By experiment, one obtains for Cu5As2 (at 640 nm, koutekite, R2 of anisotropic polished section) a reflectance of 40.2 %. By experiment, one obtains for Rh (at 400 nm) a reflectance of 74.5 %. Measurements on Fe (at 10000 nm, largest of several measurements, 300 K) yield a reflectance of 95.3 %. By experiment, one obtains for FeAsS (at 400 nm, arsenopyrite, along b) a reflectance of 47.45 %. By experiment, one obtains for Ni (at 8270 nm) a reflectance of 97.8 %. By experiment, one obtains for CuFeS2 (I-42d, at 546 nm, chalcopyrite, in air, along c) a reflectance of 45 %. By experiment, one obtains for Pb9As13S28 (P21, at 400 nm, liveingite, R2, maximum for polarised light) a reflectance of 43 %. Measurements on Fe (at 15000 nm, polished) yield a reflectance of 97 %. Measurements on Bi2Se2Te (at 700 nm, skippenite, R2, higher reflectance of anisotropic section, natural sample) yield a reflectance of 50.8 %. By experiment, one obtains for CuAl2 (I4/mcm, at 440 nm, khatyrkite, R2 of polarised pair R1-R2, natural crystal with minor Zn) a reflectance of 70.1 %. By experiment, one obtains for Cu5FeS4 (bornite, visible light) a reflectance of 21.9 %. Measurements on CuFeS2 (at 600 nm, chalcopyrite, maximum) yield a reflectance of 40 %. By experiment, one obtains for Cu3TlS2 (chalcothallite, in air, visible light, rounded) a reflectance of 30.5 %. Measurements on TiO2 (P42/mnm, rutile, visible light) yield a reflectance of 21 %. Measurements on Sr (at 400 nm, smooth surface, 298 K) yield a reflectance of 61 %. By experiment, one obtains for C (P63/mmc, at 550 nm, graphite, along c) a reflectance of 7 %. Measurements on PbS (Fm-3m, galena, visible light, polished section) yield a reflectance of 43 %. Measurements on MnS (at 589.3 nm) yield a reflectance of 21 %. Measurements on Cu3Se2 (at 650 nm, umangite, in the basal plane) yield a reflectance of 20.1 %. By experiment, one obtains for Ni11As8 (at 370 nm, maucherite, in air, unpolarised, mean over grains) a reflectance of 42.8 %. By experiment, one obtains for CuS (P63/mmc, at 400 nm, covellite, polarised, R2 of the R1-R2 pair) a reflectance of 30.7 %. By experiment, one obtains for InSb (at 206.6 nm, calculated from measured dielectric constants) a reflectance of 57.2 %. By experiment, one obtains for Pb14Ag5Sb21S48 (P21/c, at 580 nm, fizélyite, R1, lower of two polarised reflectances) a reflectance of 37.4 %. Measurements on Cu (film, at 600 nm, fresh vacuum-evaporated surface) yield a reflectance of 93.3 %. Measurements on Si (at 826.6 nm, derived from measured dielectric function) yield a reflectance of 32.7 %. By experiment, one obtains for Cu2FeSnS4 (I-42m, at 700 nm, stannite, R2, higher of two polarised values, natural mineral) a reflectance of 26.8 %. By experiment, one obtains for Al (at 200 nm, polished surface) a reflectance of 80 %. Measurements on ZnSe (at 1000 nm, wavelength approximate) yield a reflectance of 18 %. By experiment, one obtains for AsSbS3 (P21/c, at 580 nm, getchellite, R2, higher of two polarisations) a reflectance of 28.6 %. Measurements on W (at 269.5 nm) yield a reflectance of 45.5 %. Measurements on Fe (at 1400 nm) yield a reflectance of 74.3 %. Measurements on Sb2S2O (at 400 nm, kermesite, R2, maximum of bireflectance pair) yield a reflectance of 37.5 %.